{"formula": "Al2(UO2)3(PO4)2(OH)6(H2O)10 (P21/c, phuralumite)", "source": "experimental", "density [g/cm³]": 3.5}